Laboratory data

ScH3 (hexagonal (hcp metal sublattice), to fcc metal sublattice) | experimental | transition pressure 30 GPa
KI (Fm-3m, NaCl type, to CsCl type) | experimental | transition pressure 1.8 GPa
AgF (Fm-3m, NaCl type, to CsCl type (coordination 6 to 8)) | experimental | transition pressure 2.7 GPa
Mg0.5Fe0.5SiO3 (perovskite, to post-perovskite, onset of two-phase region, 2500 K) | experimental | transition pressure 112 GPa
FeO (metallization) | experimental | transition pressure 70 GPa
Yb (Fm-3m, fcc, to bcc, 298 K) | experimental | transition pressure 4 GPa